Measured properties

compound, source, extinction coefficient
"ZrSi2 (film, at 590.4 nm, polycrystalline film)", experimental, 3.28
PbS (at 1900 nm), experimental, 0.318
ReSi1.75 (at 590.4 nm), experimental, 1.594
"Hf (at 488 nm, in the basal plane)", experimental, 3.23